Reported measurements

- La0.67Sr0.33MnO3 (x about 1/3): magnetic order (lab-measured) ferromagnetic
- MgCr2O4 (Fd-3m, normal spinel, 4.2 K): magnetic order (lab-measured) antiferromagnetic